Values from experiment

formula, source, bond length [Å]
"BiPd (α, for Bi-Bi)", experimental, 3.31